composition & method & Young's modulus [GPa] \\
\hline
NaCl (Fm-3m, rock salt, along [110]) & experiment & 34.2 \\
AlCrTaTiZrN5 (Fm-3m, film, NaCl type fcc, deposited at -150 V bias) & experiment & 360 \\
TiC & experiment & 483 \\
Ba0.95Ca0.05TiO3 (ceramic, poled, 97 wt% BaTiO3 - 3 wt% CaTiO3) & experiment & 122 \\
V & experiment & 137 \\
Ru (hcp, 298 K) & experiment & 494 \\
SiO2 (amorphous, film, TEOS-deposited oxide, calibrated against thermal SiO2 taken as 70 GPa, 298 K) & experiment & 57 \\
Al2SiO4F2 (topaz, along 45 deg between a and b) & experiment & 311.9 \\
Ag (fcc) & experiment & 82.7 \\
Ti (polycrystal, arc melted and forged, 298 K) & experiment & 109 \\
WC (ceramic, hot-pressed armor-grade) & experiment & 697 \\
ZnS (film, evaporated film) & experiment & 54 \\
Mg3Si2O5(OH)4 (chrysotile, natural asbestos fibre, along fibre axis) & experiment & 160 \\
Bi (298 K) & experiment & 34.32 \\
Ti (polycrystal, commercially pure TA2, static, 293 K) & experiment & 107.9 \\
Ni (LIGA electrodeposited, 400 um thick, 296 K) & experiment & 201 \\